Experimental results

compound, source, elastic constant C44 [GPa]
Nb (553 K), measured, 29
"InP (F-43m, zincblende, 300 K)", measured, 46
Mg1.84Fe0.15SiO4 (olivine), measured, 64
"Bi12SiO20 (cubic, 298 K)", measured, 25
RbCl (181 K), measured, 4.8
"Si0.65H0.35 (amorphous, film, a-Si:H, about 35 at% H, deposited at 300 K)", measured, 24
NaCl (750 K), measured, 11
"SiO2 (α-quartz, approximately constant field)", measured, 58
Cu0.72Zn0.28 (28% Zn), measured, 72
"Mg3Al2Si3O12 (pyrope, garnet, 298 K)", measured, 92
"SiO2 (quartz, 298 K)", measured, 58
HfN (cubic), measured, 150
"CoSi2 (film, 660 A film on Si(100), fitted to surface acoustic wave dispersion, 298 K)", measured, 78
"Cr (Im-3m, bcc, adiabatic, 298 K)", measured, 101
ZnSe, measured, 44
"V (adiabatic, 298 K)", measured, 43
KCl (298 K), measured, 6.3
"RbBr (adiabatic, 298 K)", measured, 3.9
Cd, measured, 19
"V (Im-3m, bcc)", measured, 46
"Na (bcc, 210 K)", measured, 4.9
"Pt (Fm-3m, fcc)", measured, 76
AlN, measured, 118
GaAs (298 K), measured, 60
"Sn (Fd-3m, gray tin (α))", measured, 36
"RbBr (Fm-3m, NaCl structure, adiabatic, 4.2 K)", measured, 4.1
Au (cubic), measured, 42
"MgO (Fm-3m, periclase)", measured, 156
SiC (6H), measured, 163
NaBi(MoO4)2 (scheelite type), measured, 26
"C (diamond, adiabatic, 298 K)", measured, 576
LiF (298 K), measured, 64